Pd2F6 (cation-ordered ReO3 type) by measurement -> magnetic order ferromagnetic
GdVO4 (collinear) by measurement -> magnetic order antiferromagnetic
FeOF (tetragonal) by measurement -> magnetic order antiferromagnetic
FeS (NiAs type, stoichiometric, 50 at% Fe) by measurement -> magnetic order antiferromagnetic
UNSe (P4/nmm, PbFCl type) by measurement -> magnetic order ferromagnetic
CrTe (hexagonal pyrrhotite structure) by measurement -> magnetic order ferromagnetic
Fe4N (γ' (fcc)) by measurement -> magnetic order ferromagnetic
Tl3Fe2S4 (orthorhombic) by measurement -> magnetic order antiferromagnetic